Experimental results

Researchers measured GeAs4Se5 (amorphous, film, at 1240 nm, as evaporated) and found that its refractive index is 2.7. Researchers measured ZrO2 (film) and found that its refractive index is 1.99. When Fe2Al4Si2O10(OH)4 (C2/c, at 589 nm, chloritoid, greatest principal value) is measured, the refractive index is 1.732. Researchers measured AgBr (at 400 nm, face centered cubic) and found that its refractive index is 2.42. Researchers measured Y2O3 (film, at 550 nm, substrate at 523 K) and found that its refractive index is 1.87. When Zn2(AsO4)(OH) (at 589 nm, adamite, natural, Mapimi, Mexico, middle principal value) is measured, the refractive index is 1.742. Researchers measured MgAl2O4 (Fd-3m, at 589 nm, spinel, approximate value) and found that its refractive index is 1.72. When KGd(WO4)2 (wolframite type, greatest principal value) is measured, the refractive index is 2.049. Researchers measured MgO (polycrystal, at 1000 nm) and found that its refractive index is 1.72. Researchers measured NaCl (infrared, near transmission peak) and found that its refractive index is 1.52. When Be (at 488 nm) is measured, the refractive index is 3.22. When CdSe (low-intensity index) is measured, the refractive index is 2.56. Researchers measured Eu(BrO3)3(H2O)9 (at 589 nm, greatest principal value) and found that its refractive index is 1.602. Researchers measured BaB2O4 (R3c, at 1079.5 nm, β, along c) and found that its refractive index is 1.539. When Ca2Mg5Si8O22F2 (at 589 nm, least principal value) is measured, the refractive index is 1.581. When KPb2Br5 (P21/c, at 630 nm, monoclinic, least principal value) is measured, the refractive index is 2.189. When PbTe (film, infrared) is measured, the refractive index is 5.6. Researchers measured MnSO4(H2O)5 (at 589 nm, triclinic) and found that its refractive index is 1.508. When ZnS (at 500 nm, CVD material, 298 K) is measured, the refractive index is 2.42. When KH2PO4 (at 600 nm, in the basal plane) is measured, the refractive index is 1.509. When Mg(NH4)2(SO4)2(H2O)6 (at 589 nm, least principal value, 298 K) is measured, the refractive index is 1.4716. When C (at 589 nm, diamond) is measured, the refractive index is 2.4195. Researchers measured SiO2 (at 589 nm, quartz, least principal value) and found that its refractive index is 1.54. When Na2HPO4(H2O)12 (at 535 nm, greatest principal value) is measured, the refractive index is 1.4402. Researchers measured YAlO3 (at 370 nm, perovskite, Ce-doped) and found that its refractive index is 1.95. Researchers measured Mn(OH)2 (at 589 nm, pyrochroite) and found that its refractive index is 1.723. Researchers measured LiF (average index) and found that its refractive index is 1.392. Researchers measured Zn13Al8Cu7(SO4)2O30(H2O)34 (at 589 nm, glaukokerinite, strongly birefringent) and found that its refractive index is 1.542. Researchers measured K2Cr2O7 (P-1, at 589 nm, α, middle principal value) and found that its refractive index is 1.738. When Y2O3 (film, approximate, at midpoint of transparency range) is measured, the refractive index is 1.82. Researchers measured Ca2P2O7 (at 589 nm, monoclinic, greatest principal value) and found that its refractive index is 1.605. When LiTaO3 (at 1058 nm, along c) is measured, the refractive index is 2.1406.